Laboratory data

Researchers measured Ti and found that its density is 4508 kg/m³.
Researchers measured K2Ca2(SO4)3 (calcium langbeinite, orthorhombic) and found that its density is 2683 kg/m³.
When KMnO4 (orthorhombic, 298 K) is measured, the density is 2703 kg/m³.
When MgBr2(H2O)6 (298 K) is measured, the density is 2000 kg/m³.
Researchers measured AgBr (cubic, 293 K) and found that its density is 6473 kg/m³.
Researchers measured SiO2 (film) and found that its density is 2200 kg/m³.
When FeS2 (Pa-3, pyrite) is measured, the density is 4970 kg/m³.
When Sb2S3 is measured, the density is 4610 kg/m³.
Researchers measured I2 (298 K) and found that its density is 4927.3 kg/m³.
Researchers measured KCl (373 K) and found that its density is 1980 kg/m³.
When ZnFe2O4 (Fd-3m, spinel) is measured, the density is 5200 kg/m³.
Researchers measured Li (natural isotopic composition) and found that its density is 531 kg/m³.
Researchers measured TiO2 (I41/amd, anatase) and found that its density is 3830 kg/m³.
Researchers measured PbO (red, 298 K) and found that its density is 9350 kg/m³.
When ZrCl4 (288 K) is measured, the density is 2803 kg/m³.
When V (100 K) is measured, the density is 6074 kg/m³.
Researchers measured Pb (293 K) and found that its density is 11294 kg/m³.
When Ag (99.99% pure, 300 K) is measured, the density is 10490 kg/m³.
Researchers measured H2O (P63/mmc, ice Ih, 243.15 K) and found that its density is 919.3 kg/m³.
Researchers measured Au0.7877Cu0.2123 (293 K) and found that its density is 17520 kg/m³.
Researchers measured BN (P63/mmc, hexagonal) and found that its density is 2250 kg/m³.
When Pu (α-Pu, 298 K) is measured, the density is 19840 kg/m³.
When Kr (solid) is measured, the density is 3000 kg/m³.
Researchers measured Cu (600 K) and found that its density is 8787 kg/m³.
Researchers measured Al (99.5% pure) and found that its density is 2710 kg/m³.
When Al2Si4O10(OH)2 (pyrophyllite) is measured, the density is 2900 kg/m³.
Researchers measured Er (hcp) and found that its density is 9000 kg/m³.
When Ta (293 K) is measured, the density is 16565 kg/m³.
Researchers measured MgAl2O4 (Fd-3m, spinel, natural crystal) and found that its density is 3578 kg/m³.
Researchers measured AlI3(H2O)6 (298 K) and found that its density is 2630 kg/m³.
When Mg0.76Fe0.24O (ferropericlase) is measured, the density is 4157 kg/m³.
When LiCl is measured, the density is 2065 kg/m³.